Values from experiment

Task: give the experimental result for Ba0.65La0.35Zn0.45Nb0.55O3 (ceramic, microwave frequency).
Answer: static permittivity 43.8

Task: give the experimental result for CsCl.
Answer: static permittivity 7.2

Task: give the experimental result for Pb0.95Sr0.05Zr0.53Ti0.47O3 (ceramic, poled ceramic, along poling axis, constant stress, 298 K).
Answer: static permittivity 1002

Q: What static permittivity has been measured for Ca(Tb0.5Ta0.5)O3 (ceramic, perovskite, microwave frequency)?
A: 28.

Task: give the experimental result for AgCl.
Answer: static permittivity 11.1

Q: What static permittivity has been measured for CaF2 (Fm-3m, fluorite, 298 K)?
A: 6.7984.

Task: give the experimental result for Bi6Zn2Ta4O21 (β, high-temperature phase (H-BZT), at 6.3 GHz, approximate).
Answer: static permittivity 63.6

Q: What static permittivity has been measured for KAlSi2O6 (leucite, radio frequencies, natural mineral)?
A: 7.13.

Task: give the experimental result for TiO2 (rutile, along c, 298 K).
Answer: static permittivity 170

Q: What static permittivity has been measured for Yb2O3 (298 K)?
A: 11.8.

Q: What static permittivity has been measured for LiTaO3 (R3c, LiNbO3 type, along c)?
A: 43.

Task: give the experimental result for KAl3Si3O10(OH)2 (muscovite, at 22 GHz, natural mineral).
Answer: static permittivity 8.29